Reported measurements

Task: give the experimental result for Cu (self-diffusion, for Cu).
Answer: activation energy of diffusion 2.07 eV

Task: give the experimental result for Cu0.69Zn0.31 (for Zn, 873 to 1173 K).
Answer: activation energy of diffusion 1.77 eV

Q: What activation energy of diffusion has been measured for Si (for Ga)?
A: 3.51 eV.

Q: What activation energy of diffusion has been measured for Si (substitutional, for Ni, 723 to 1073 K)?
A: 1.92 eV.

Task: give the experimental result for Mo (Im-3m, bcc, self-diffusion, sum of vacancy formation and migration energies, for Mo).
Answer: activation energy of diffusion 4.5 eV

Task: give the experimental result for Ge (intrinsic, for Ge).
Answer: activation energy of diffusion 3.094 eV

Task: give the experimental result for Fe (α (bcc), for C).
Answer: activation energy of diffusion 0.86729 eV

Q: What activation energy of diffusion has been measured for Xe (solid, for Xe, 150 K)?
A: 0.3209 eV.

Task: give the experimental result for SiO2 (amorphous, film, thermal oxide, Cu ion drift under 1 MV/cm field, for Cu, 423 to 573 K).
Answer: activation energy of diffusion 0.93 eV

Q: What activation energy of diffusion has been measured for Si (for Al, 1392 to 1663 K)?
A: 3.41 eV.

Task: give the experimental result for CaO (for O).
Answer: activation energy of diffusion 3.5 eV

Q: What activation energy of diffusion has been measured for Si (approximate, for Si)?
A: 5 eV.

Q: What activation energy of diffusion has been measured for Fe (γ, for Fe)?
A: 2.9401 eV.

Task: give the experimental result for Si0.75Ge0.25 (unstrained, for Ge).
Answer: activation energy of diffusion 4.1 eV

Q: What activation energy of diffusion has been measured for NaCl (high-temperature intrinsic region, for Na)?
A: 1.8 eV.

Q: What activation energy of diffusion has been measured for CePO4 (monazite, activation energy divided by gas constant, for Pb)?
A: 6.1355 eV.